- GeH4 (I): melting point (measured) 107.26 K
- FeO: melting point (measured) 1650 K
- PbF2: melting point (measured) 1128 K
- AgInS2: melting point (measured) 1120 K
- Nd (bcc): melting point (measured) 1297 K
- NaI: melting point (measured) 924.15 K
- H2 (solid, tritium, T2, room-temperature ortho-para mixture): melting point (measured) 20.62 K
- P (black): melting point (measured) 883.15 K
- SiO2 (β-tridymite): melting point (measured) 1976 K
- Si (cubic): melting point (measured) 1687 K
- P (lowest-melting solid form): melting point (measured) 317.2 K
- Al (freezing point): melting point (measured) 933.47 K